The band gap is 0 eV for ZrNi2Ga and 0 eV for Ni21Zr8.